Measured properties

Task: give the experimental result for NiFeAlO4 (slowly cooled from 1400 C).
Answer: Curie temperature 171 °C

Task: give the experimental result for Mn0.425Fe0.125Al0.45 (Pm-3m, kappa phase (CsCl type)).
Answer: Curie temperature 90 °C

Q: What Curie temperature has been measured for SrFe12O19 (M-type hexaferrite)?
A: 470 °C.

Task: give the experimental result for Fe0.5Li0.5Cr2O4 (spinel).
Answer: Curie temperature 80 °C

Q: What Curie temperature has been measured for MgFe2O4 (magnesioferrite)?
A: 310 °C.

Task: give the experimental result for Fe3O4 (Fd-3m, magnetite).
Answer: Curie temperature 578 °C

Q: What Curie temperature has been measured for Mn0.55Zn0.37Fe2.08O4 (ceramic, hot-pressed, porosity below 0.1%, nominal composition)?
A: 150 °C.

Q: What Curie temperature has been measured for Ba3Zn2Fe24O41?
A: 357 °C.

Q: What Curie temperature has been measured for Co0.487Fe0.513 (50% Co by weight)?
A: 980 °C.

Q: What Curie temperature has been measured for MnAs (P63/mmc, α, NiAs type, bulk, structural transition to paramagnetic orthorhombic beta phase)?
A: 40 °C.

Q: What Curie temperature has been measured for Fe1.71Co0.29P (hexagonal, metastable phase, Fe:Co 85:15 by weight)?
A: 150 °C.

Task: give the experimental result for Ni (fcc).
Answer: Curie temperature 353 °C

Q: What Curie temperature has been measured for Fe2O3 (hematite (α), weak ferromagnetism)?
A: 678 °C.

Task: give the experimental result for Ni49.2Mn29.6Ga21.9.
Answer: Curie temperature 94 °C

Q: What Curie temperature has been measured for Pr2Fe14B (polycrystal, nanocrystalline ribbon)?
A: 287 °C.

Q: What Curie temperature has been measured for MnCo2O4 (approximate)?
A: -70 °C.